Values from experiment

Q: What Vickers hardness has been measured for VN (film, 1.1 um evaporated coating on steel)?
A: 1100 kgf/mm².

Q: What Vickers hardness has been measured for Fe0.65Ni0.35 (polycrystal, annealed, 36% Ni by weight)?
A: 115 kgf/mm².

Q: What Vickers hardness has been measured for Pt0.861Cu0.139 (annealed)?
A: 110 kgf/mm².

Task: give the experimental result for Zr0.92Er0.08O1.96 (polycrystal, tetragonal, arc-melted, 50 g load, nominal composition).
Answer: Vickers hardness 1650 kgf/mm²